Values from experiment

- ZnS (at 1400 nm, cubic): refractive index (experimental) 2.28
- Si3N4 (amorphous, film, PECVD at 360 C, typical value): refractive index (experimental) 2
- CdS (at 10600 nm, hexagonal (6mm), along c): refractive index (experimental) 2.3
- MnCs2(SO4)2(H2O)6 (at 589 nm, middle principal value, 298 K): refractive index (experimental) 1.4966
- Ta2O5 (film, at 550 nm, reactive low-voltage ion plated, unheated substrate): refractive index (experimental) 2.23
- TiO2 (I41/amd, at 598 nm, anatase, in the basal plane, 298 K): refractive index (experimental) 2.561
- Al (at 400 nm, 298 K): refractive index (experimental) 0.49
- LiNbO3 (at 1318 nm, in the basal plane): refractive index (experimental) 2.2199
- C (Fd-3m, at 580 nm, diamond, 298 K): refractive index (experimental) 2.417
- Ca5(PO4)3Br (P63/m, at 589 nm, apatite, along c): refractive index (experimental) 1.694
- Ca7(PO4)2(SiO4)2 (at 589 nm, nagelschmidtite, middle principal value): refractive index (experimental) 1.675
- TeO2: refractive index (experimental) 2.35